Measured properties

Experiment gives TlIn0.94Yb0.06Te2 (lattice part, p-type, 700 K) a thermal conductivity of 0.61 W/(m K).
Experiment gives TiB2 (hexagonal) a thermal conductivity of 75 W/(m K).
Experiments find that TiC (single crystal or low-porosity sintered, 373 K) has a thermal conductivity of 25.1 W/(m K).
Experiment gives Cu (RRR 3000, smoothed fit to measured data, 1300 K) a thermal conductivity of 338 W/(m K).